Values from experiment

Experiment gives CaFe(Si2O6) (at 589 nm, hedenbergite, single value) a refractive index of 1.71. Experiments find that Pb5(CrO4)2(PO4)2(H2O) (at 589 nm, embreyite, greatest principal value) has a refractive index of 2.36. Experiment gives CoSeO4(H2O)6 (at 589 nm, monoclinic, middle principal value) a refractive index of 1.5225. Experiments find that LiAlSi2O6 (at 589 nm, spodumene, approximate average for gem material) has a refractive index of 1.66. Experiment gives Rb2Fe(SO4)2(H2O)6 (at 589 nm, Tutton's salt, least principal value) a refractive index of 1.4815. Experiments find that PbMoO4 (at 589 nm, wulfenite, least principal value) has a refractive index of 2.28. Experiments find that Ca2B6O11(H2O)5 (at 589 nm, colemanite, greatest principal value, 298 K) has a refractive index of 1.614. Experiments find that Cu (film, at 250 nm) has a refractive index of 1.37. Experiment gives Ge (film, nominal value) a refractive index of 4. Experiments find that Au (film, at 250 nm) has a refractive index of 1.33. Experiments find that KHo(SO4)2(H2O) (P21/c, at 488 nm, middle principal value, 298 K) has a refractive index of 1.579. Experiment gives Ba2NaNb5O15 (at 532.1 nm, along a) a refractive index of 2.3672. Experiment gives Ca2Mg0.2Al1.6Si1.2O7 (at 589 nm, melilite, along c) a refractive index of 1.657. Experiment gives CsMnCl3 (R-3m, at 629 nm, I, in the basal plane) a refractive index of 1.693. Experiment gives Mg3Ce2(NO3)12(H2O)24 (at 486.1 nm, hexagonal, along c) a refractive index of 1.5267. Experiment gives Ta2O5 (film, at 550 nm, electron-beam evaporated or sputtered) a refractive index of 2.16. Experiments find that Li2B4O7 (at 1529.58 nm, in the basal plane, 298 K) has a refractive index of 1.5892. Experiment gives Ca5(SiO4)2(SO4) (Pnma, at 589 nm, silicocarnotite type, middle principal value) a refractive index of 1.638. Experiments find that NaAl11O17 (at 589 nm, β-alumina, least principal value) has a refractive index of 1.635. Experiment gives Rb2Co(SO4)2(H2O)6 (at 589 nm, Tutton's salt, least principal value) a refractive index of 1.4859. Experiments find that LiNbO3 (at 1152 nm, along c) has a refractive index of 2.1506. Experiment gives HK3Ca(PO4)2 (at 589 nm, middle principal value) a refractive index of 1.55. Experiment gives Cu(UO2)2(AsO4)2(H2O)8 (at 589 nm, metazeunerite, water content given as 5-8 H2O, along c) a refractive index of 1.623. Experiment gives NaH2PO4(H2O)1 (at 589 nm, anisotropic crystal) a refractive index of 1.4852.